Values from experiment

[measured] Fe (Im-3m, α, ferromagnetic, for Sn, 900 to 1023 K): activation energy of diffusion = 316 kJ/mol
[measured] KCl (for K, 860 to 1020 K): activation energy of diffusion = 76 kJ/mol
[measured] Ni (Fm-3m, fcc, for Nd, 1173 to 1273 K): activation energy of diffusion = 250 kJ/mol
[measured] CaMgSi2O6 (diopside, for Sr, along b): activation energy of diffusion = 565 kJ/mol
[measured] Ni3Al (Pm-3m, L1_2, for Ge): activation energy of diffusion = 368 kJ/mol
[measured] Fe (Fm-3m, γ, fcc, for Co): activation energy of diffusion = 305 kJ/mol
[measured] Zn (P63/mmc, hcp, self-diffusion, for Zn, 513 to 691 K): activation energy of diffusion = 92 kJ/mol
[measured] MgO (for Be, 1273 to 1973 K): activation energy of diffusion = 154 kJ/mol